Experimental results

As measured, Cu0.2281Pd0.7719 (400 K) is found to have a resistivity of 39.35 μΩ cm. As measured, Rh (fcc, about 99.9% purity, 100 K) is found to have a resistivity of 0.91 μΩ cm. As measured, Al (Fm-3m, fcc, 293 K) is found to have a resistivity of 2.67 μΩ cm. MoB2 (293 K) was studied experimentally, and its resistivity equals 45 μΩ cm. CeB6 (298 K) was studied experimentally, and its resistivity equals 29 μΩ cm. As measured, USb (Fm-3m, NaCl type, 298 K) is found to have a resistivity of 357 μΩ cm. As measured, Fe0.808Ni0.192 (293 K) is found to have a resistivity of 31.6 μΩ cm. As measured, Eu (polycrystal, bcc, 300 K) is found to have a resistivity of 86 μΩ cm. As measured, Rb (Im-3m, bcc, 295 K) is found to have a resistivity of 13.6 μΩ cm. As measured, Co (298 K) is found to have a resistivity of 6.2 μΩ cm. Ti (293 K) was studied experimentally, and its resistivity equals 42.12 μΩ cm. W (printed as electrical conductivity, 293 K) was studied experimentally, and its resistivity equals 5.49 μΩ cm. TiSi2 was studied experimentally, and its resistivity equals 13.16 μΩ cm. Ba (273.2 K) was studied experimentally, and its resistivity equals 30.2 μΩ cm. As measured, TiSi2 (film, C49, 90 nm arc-deposited film, annealed, before C54 transformation) is found to have a resistivity of 72 μΩ cm. Ce3S4 (298 K) was studied experimentally, and its resistivity equals 400 μΩ cm. YBa2Cu3O7 (film, oriented film; rho(295 K) minus rho(0), residual part subtracted, in the basal plane, 295 K) was studied experimentally, and its resistivity equals 350 μΩ cm. As measured, C (graphite, printed as conductivity, in the basal plane) is found to have a resistivity of 40 μΩ cm. W0.75Re0.25 (polycrystal, 0.5 mm wire, 1773 K) was studied experimentally, and its resistivity equals 68.5 μΩ cm. U (Cmcm, polycrystal, α, high purity, 873 K) was studied experimentally, and its resistivity equals 54 μΩ cm. Re (293 K) was studied experimentally, and its resistivity equals 19.1 μΩ cm. As measured, Cu0.418Pd0.582 (30 wt% Cu, 300 K) is found to have a resistivity of 46.71 μΩ cm. Nb0.9Hf0.1 (drawn wire annealed at 1400 C) was studied experimentally, and its resistivity equals 21.6 μΩ cm. As measured, Ti (ideal part, residual resistivity subtracted, 298 K) is found to have a resistivity of 44 μΩ cm.